Reported measurements

formula & method & Curie temperature [K] \\
\hline
CuCr2S4 & experiment & 378 \\
Gd & experiment & 300 \\